Laboratory data

Experiment gives GaN (acceptor on Ga site, low concentration, for Mg) a defect level above the valence band of 220 meV.